Laboratory data

formula	diffusion prefactor D0 (experimental) [cm²/s]
Ti0.7V0.3 (polycrystal, for U, 1173 to 1673 K)	0.089
Fe (Im-3m, bcc (α), measured at 250 °C and above, for H)	0.0022
P (α, self-diffusion, plastic crystal, for P)	4e+09
Ti0.967Co0.033 (polycrystal, for Ti, 1166 to 1617 K)	0.00158
Au (for Zn, 969 to 1287 K)	0.082
Au (polycrystal, for Ni)	0.3
Cu (interdiffusion, dilute limit, for Ti, 973 to 1283 K)	0.693
Fe (γ, for C)	0.21
Ge (for In)	18000
Sb (rhombohedral, for Sb, in the basal plane)	0.1
Co0.195Mn0.203Ni0.6 (polycrystal, for Co, 1293 to 1393 K)	0.86
Na (polycrystal, for Ag, 298 to 351 K)	0.015
In (tetragonal, for In, along c, 312 to 417 K)	2.7
Ag (for Ar, 873 to 1073 K)	0.12
Fe (fcc, for Fe)	0.6
Ni0.568Co0.432 (for Co, 1436 to 1666 K)	0.52
NaCl (for Zn, 863 to 1073 K)	0.02
Fe0.82V0.18 (polycrystal, paramagnetic range, for Fe, 1153 to 1473 K)	7
Pr (bcc, for Pr)	0.12
NaAlSi2O6(H2O) (analcime, molecular water in zeolite pores, for H2O)	0.15
Si (neutral vacancy component, for Ga)	0.374
Ti (polycrystal, β, first term (A1) of two-exponential fit, for Ta, 1187 to 1873 K)	13
Al2O3 (branch with activation energy 636 kJ/mol, for O)	1900
AgCl (for Cl, 573 to 723 K)	85